| composition | melting point [K], measured |
|---|---|
| Pb3SO6 | 1223 |
| NaFeO2 (γ) | 1620 |